Reported measurements

| compound | static permittivity, measured |
|---|---|
| Ba(Co0.5W0.5)O3 (ceramic, at microwave frequency) | 19 |
| CuGaS2 (clamped, along c) | 10 |
| SrNb2O6 (ceramic, at microwave frequency) | 20.1 |
| Ta2O5 | 26 |
| Al2O3 (ceramic, at 1 kHz, 99.9% pure) | 10.1 |
| BaTiO3 (ceramic, commercial piezoelectric ceramic) | 1700 |
| Ga2O3 (β) | 10.6 |
| SbBr3 (at 375 MHz) | 5.1 |
| SiO2 (amorphous, fused quartz, at 1 kHz, 298 K) | 4.1 |
| C (Fd-3m, polycrystal, diamond, CVD) | 5.2 |
| Be3Al2Si6O18 (beryl, radio frequency, in the basal plane) | 6.59 |
| ZnS (impurity-activated phosphor, unexcited, approximate value) | 8 |